Measured properties

formula & method & static permittivity \\
\hline
Si3N4 (ceramic, at 8.5 GHz, 298 K) & experiment & 8.63 \\
Bi2WO6 (russellite, 298 K) & experiment & 60 \\
(Ca0.4Sm0.4TiO3)0.67(Li0.5Sm0.5TiO3)0.33 (ceramic, perovskite, at microwave frequency) & experiment & 96 \\
C (diamond, 298 K) & experiment & 5.7 \\
BaTiO3 (tetragonal, constant stress, engineered neutral domains, domain size 6 um, along [111], 298 K) & experiment & 2679 \\
Al2O3 (film, approximate, thin film) & experiment & 9 \\
Pb0.988(Ti0.48Zr0.52)0.976Nb0.024O3 (ceramic, poled, along poling axis, constant stress) & experiment & 1700 \\
Ba4(La0.5Sm0.5)9.333Ti18O54 (ceramic, at 3.8 GHz) & experiment & 86.9 \\
Al2O3 (ceramic, at 1 MHz, 99% Al2O3 ceramic) & experiment & 9.3 \\
NH4H2PO4 (unclamped, along c) & experiment & 15.5 \\
ZnO (constant strain (clamped), along polarisation direction, along c) & experiment & 8.8 \\
BaBi2Ta2O9 (film, orthorhombic layered perovskite, solution-deposited on Pt, 10% excess Bi, annealed at 750 C) & experiment & 151.8 \\
CaAl0.5Nb0.5O3 & experiment & 23 \\
Ba0.6Sr0.4TiO3 (at 1 MHz, approximate) & experiment & 5160 \\
SiO2 (amorphous, vitreous silica, at 1 MHz, high hydroxyl, low alkali, 573 K) & experiment & 3.96 \\
TiO2 (ceramic, rutile) & experiment & 85 \\